By experiment, one obtains for NaPO3 (2p, for P) a core-level binding energy of 134 eV.
By experiment, one obtains for WO3 (monoclinic, 4d5/2, for W) a core-level binding energy of 246.8 eV.
Measurements on SnO2 (O 2s, for O) yield a core-level binding energy of 22.4 eV.
By experiment, one obtains for Cu (Cu 2p3/2, for Cu) a core-level binding energy of 932.67 eV.
By experiment, one obtains for PrFe0.6Ru0.1Ni0.3O3 (powder, perovskite, Ru 3d5/2, Ru(III, IV) state, oxygen-deficient, as-prepared catalyst, for Ru) a core-level binding energy of 282.6 eV.
By experiment, one obtains for NaClO2 (2p, for Cl) a core-level binding energy of 203.1 eV.
By experiment, one obtains for FeS (S 2p, referenced to C 1s = 285.0 eV, for S) a core-level binding energy of 162.8 eV.
Measurements on (NH4)2SO4 (1s, for N) yield a core-level binding energy of 401.3 eV.
By experiment, one obtains for MnO (powder, cubic, O 1s, lowest-energy fitted component, assigned to lattice O2-, for O) a core-level binding energy of 529.25 eV.
Measurements on Ca (2s, relative to Fermi level, for Ca) yield a core-level binding energy of 438.5 eV.
Measurements on V (L2, for V) yield a core-level binding energy of 520 eV.
Measurements on C (polycrystal, diamond, 1s, heavily boron-doped, hydrogen-terminated, sp3 main component, for C) yield a core-level binding energy of 284.2 eV.
By experiment, one obtains for In (4p1/2, for In) a core-level binding energy of 73.5 eV.
By experiment, one obtains for SeO2 (3d5/2, for Se) a core-level binding energy of 58.8 eV.
By experiment, one obtains for W (4f7/2, bulk peak, approximate, for W) a core-level binding energy of 31.5 eV.
By experiment, one obtains for NiCl2 (2p3/2, C 1s reference assumed 284.0 eV, for Ni) a core-level binding energy of 855 eV.